Measured properties

compound & method & magnetic order \\
\hline
K2IrCl6 (type III) & experiment & antiferromagnetic \\
EuAl4 (metamagnetic, ferromagnetic in field of about 15 kG) & experiment & antiferromagnetic \\